Laboratory data

Experiments find that Ag2HgI4 (powder, β, 283 to 323 K) has an activation energy of ionic conduction of 0.71 eV.
Experiment gives LiF (833 to 1023 K) an activation energy of ionic conduction of 1.99 eV.
Experiments find that Mg0.9(Zr0.6Fe0.4)2(PO4)3 (for Mg) has an activation energy of ionic conduction of 0.14 eV.
Experiment gives (HfO2)0.92(Y2O3)0.08 (for O) an activation energy of ionic conduction of 1.1 eV.
Experiments find that (ZrO2)0.92(Gd2O3)0.08 (total conductivity in air, for O, 673 to 1123 K) has an activation energy of ionic conduction of 1 eV.
Experiments find that Ce0.8Yb0.2O1.9 (protonic conduction in H2O/H2 atmosphere, for H, 1300 to 1500 K) has an activation energy of ionic conduction of 1.1 eV.
Experiment gives Ce0.82Dy0.155Sr0.025O2 (ceramic, total conductivity, oxygen-deficient O2-delta, sintered at 1300 C, for O) an activation energy of ionic conduction of 0.76 eV.
Experiments find that (ZrO2)0.92(Gd2O3)0.08 (from conductivity in air, for O, 673 to 1123 K) has an activation energy of ionic conduction of 1 eV.
Experiments find that LiH (753 to 903 K) has an activation energy of ionic conduction of 1.72 eV.
Experiment gives SiO2 (amorphous, film, from ion drift mobility, thermal oxide, for Na) an activation energy of ionic conduction of 0.44 eV.
Experiment gives Gd0.1Ce0.9O1.95 (Fm-3m, ceramic, fluorite, high-temperature range, for O) an activation energy of ionic conduction of 0.61 eV.
Experiment gives KCl (extrinsic, low-temperature region, for K) an activation energy of ionic conduction of 0.88 eV.
Experiment gives PbI2 (extrinsic, low-temperature term, from impurity or cracks) an activation energy of ionic conduction of 0.4059 eV.
Experiments find that SiO2 (amorphous, film, activation energy of ion drift mobility in bulk oxide, for Na) has an activation energy of ionic conduction of 0.66 eV.
Experiment gives La0.8Tb0.2NbO4 (I41/a, ceramic, tetragonal scheelite, total conductivity (grain plus grain boundary), wet air, above 500 C, from ln(sigma T), for H) an activation energy of ionic conduction of 0.59 eV.
Experiments find that PbF2 (β, for F) has an activation energy of ionic conduction of 0.66 eV.